When CdCO3 (298 K) is measured, the formation enthalpy is -747 kJ/mol.

When Mn3O4 (298 K) is measured, the formation enthalpy is -1380 kJ/mol.